Reported measurements

- Mg(OH)2 (at 589 nm, brucite, uniaxial positive): birefringence (experimental) 0.02
- MnSiO3 (at 589 nm, rhodonite): birefringence (experimental) 0.011